According to lab measurements, Au2MnZn (B2) has a Curie temperature of 253 K.
In the laboratory, Au80V15Fe5 shows a Curie temperature of 66 K.
According to lab measurements, Nd5Co19B6 has a Curie temperature of 380 K.
According to lab measurements, Fe (bcc) has a Curie temperature of 1044 K.
According to lab measurements, Co5(OH)8(H2O)2(NO3)2 has a Curie temperature of 30 K.
In the laboratory, Yb2Fe17 shows a Curie temperature of 255 K.
In the laboratory, Nd2Co7Fe7B shows a Curie temperature of 918 K.
According to lab measurements, CrO2 (pure, undoped) has a Curie temperature of 390 K.
In the laboratory, Co2MnSn (Fm-3m, L2_1 Heusler) shows a Curie temperature of 825 K.
According to lab measurements, MnFe2O4 (spinel) has a Curie temperature of 550 K.
In the laboratory, TbNiBC (3D ferromagnetic ordering; 2D order from about 25 K, mixed ferro- and antiferromagnetic below 12.5 K) shows a Curie temperature of 15 K.
According to lab measurements, (In0.94Mn0.03Fe0.03)2O3 (ceramic, approximate, from magnetization at 1 kOe) has a Curie temperature of 800 K.